Measured properties

composition	stacking-fault energy (experimental) [J/m²]
W2C	0.09
Y2O3 (cubic rare-earth sesquioxide, approximate; middle fault of <110> dislocation dissociated into four 1/4<110> partials, after high-temperature creep)	0.08
Si	0.05
Ni (fcc, intrinsic)	0.125